Reported measurements

[measured] TiO2 (electronic long-wavelength limit, extrapolated from dispersion, along c): refractive index = 2.7